In the laboratory, Lu (hcp, heat of sublimation at 25 C, 298 K) shows a cohesive energy of 102.2 kcal/mol. In the laboratory, Ba (tabulated as atomization energy of the element) shows a cohesive energy of 42.5 kcal/mol. In the laboratory, C (graphite, sublimation enthalpy at 298 K, 298 K) shows a cohesive energy of 170.89 kcal/mol. According to lab measurements, Rb (heat of sublimation at 25 C, 298 K) has a cohesive energy of 20 kcal/mol. In the laboratory, Sc (enthalpy of formation of gaseous atoms at 298 K, 298 K) shows a cohesive energy of 90 kcal/mol. In the laboratory, U (enthalpy of atomisation at 298 K, 298 K) shows a cohesive energy of 125 kcal/mol.